Laboratory data

compound & method & saturation moment per atom [μB] \\
\hline
UCoGe (ordered moment, per U) & experiment & 0.017 \\
Sm2Fe17N3 (low temperature) & experiment & 1.77 \\
Ni (Fm-3m, fcc, 0 K) & experiment & 0.604 \\
U2Ga3 (orthorhombic, at 30 kOe, 4.2 K) & experiment & 0.44 \\
Co (film, fcc, 9 Å film between Cu and Ni, 298 K) & experiment & 1.7 \\
GdIr2 (Fd-3m, cubic Laves) & experiment & 2.28 \\
Ni45Co5Mn36.7In13.3 (polycrystal, austenite, field-induced ferromagnetic austenite phase, in pulsed high field, 4.2 K) & experiment & 1.68 \\
GdCo0.8Cu4.2 (4.2 K) & experiment & 1.07 \\